## BaTe (Fm-3m, NaCl type (B1), 298 K)
Experimental results
formation enthalpy: -266 kJ/mol

## MgS (Fm-3m, rocksalt, 298 K)
Experimental results
formation enthalpy: -347 kJ/mol

## NaHg2 (298 K)
Experimental results
formation enthalpy: -76 kJ/mol

## ZnO (298 K)
Experimental results
formation enthalpy: -349 kJ/mol

## TlOH (298 K)
Experimental results
formation enthalpy: -239 kJ/mol

## Zn(ClO4)2(H2O)6 (hexagonal)
Experimental results
formation enthalpy: -2120 kJ/mol

## Na2Mg3Al2Si8O22(OH)2 (glaucophane, 298 K)
Experimental results
formation enthalpy: -12000 kJ/mol

## CoFe2O4
Experimental results
formation enthalpy: -1090 kJ/mol

## SrBr2(H2O)6 (298.15 K)
Experimental results
formation enthalpy: -2530 kJ/mol

## SiO2 (high cristobalite, 298 K)
Experimental results
formation enthalpy: -906 kJ/mol

## MnBr2 (trigonal, 298 K)
Experimental results
formation enthalpy: -379 kJ/mol

## MnO2 (298 K)
Experimental results
formation enthalpy: -515 kJ/mol

## PbCl2 (orthorhombic)
Experimental results
formation enthalpy: -359 kJ/mol

## TiC (face-centred cubic, 298 K)
Experimental results
formation enthalpy: -183 kJ/mol

## Ag2WO4
Experimental results
formation enthalpy: -966 kJ/mol

## FeF2 (298 K)
Experimental results
formation enthalpy: -703 kJ/mol